Experimental results

Q: What Debye temperature has been measured for Tb (from data near half the Debye temperature, calorimetric)?
A: 175 K.

Q: What Debye temperature has been measured for Cu2GeS3 (H.T.)?
A: 254 K.

Task: give the experimental result for Cu (fit at T near theta/2, calorimetric).
Answer: Debye temperature 310 K

Task: give the experimental result for LiF (from room-temperature elastic constants, elastic, 298 K).
Answer: Debye temperature 715 K

Q: What Debye temperature has been measured for Be (from low-temperature T^3 heat capacity, calorimetric)?
A: 1440 K.

Task: give the experimental result for Hg (α).
Answer: Debye temperature 72 K

Task: give the experimental result for InN (300 K).
Answer: Debye temperature 674 K

Q: What Debye temperature has been measured for Ge?
A: 400 K.

Task: give the experimental result for Ta (from about half the Debye temperature up to it, calorimetric).
Answer: Debye temperature 230 K

Task: give the experimental result for Rb.
Answer: Debye temperature 56.5 K

Q: What Debye temperature has been measured for Ta (low-temperature limit, calorimetric, 0 K)?
A: 240 K.

Task: give the experimental result for SnTaS2 (effective lattice temperature seen by Sn, high-temperature region).
Answer: Debye temperature 176 K

Q: What Debye temperature has been measured for GeTe (low-temperature limit, calorimetric)?
A: 166 K.

Q: What Debye temperature has been measured for C (graphite)?
A: 391 K.

Task: give the experimental result for Nb0.85Ta0.15.
Answer: Debye temperature 260 K

Task: give the experimental result for Ne (solid, fit where heat capacity is half the Dulong-Petit value, calorimetric).
Answer: Debye temperature 63 K

Q: What Debye temperature has been measured for Ca (fit where Cv is about half the Dulong-Petit value, calorimetric)?
A: 230 K.

Task: give the experimental result for Li (resistivity).
Answer: Debye temperature 376 K

Q: What Debye temperature has been measured for NH4Al(SO4)2(H2O)12 (cubic, Hill average of room-temperature constants, elastic, 298 K)?
A: 348.7 K.

Task: give the experimental result for Ge (low-temperature limit T to 0, calorimetric).
Answer: Debye temperature 371 K

Task: give the experimental result for Re0.56Nb0.11Zr0.11Hf0.11Ti0.11 (P63/mmc, hcp, calorimetric).
Answer: Debye temperature 310 K

Task: give the experimental result for Ar (solid, measured at about half the Debye temperature).
Answer: Debye temperature 93 K

Q: What Debye temperature has been measured for Au (from low-temperature T^3 specific heat, calorimetric)?
A: 162 K.

Task: give the experimental result for NaCl (Fm-3m, rocksalt, low-temperature value, calorimetric).
Answer: Debye temperature 321 K